Laboratory data

- Pu (γ, orthorhombic): density (measured) 17.15 g/cm³
- Ni (printed as specific gravity): density (measured) 8.8 g/cm³
- BN (F-43m, cubic, zinc blende): density (measured) 3.48 g/cm³
- Am (hexagonal, 293 K): density (measured) 13.67 g/cm³
- Th2MnN3 (Immm, U2CrN3 type, X-ray density): density (measured) 10.796 g/cm³
- ZnF2(Pb5(CrO4)3SiO4)2 (P1, hemihedrite, calculated from X-ray cell): density (measured) 6.5 g/cm³
- CaLa2S4 (I-43d, Th3P4 type): density (measured) 4.52 g/cm³
- PuO2 (theoretical density): density (measured) 11.46 g/cm³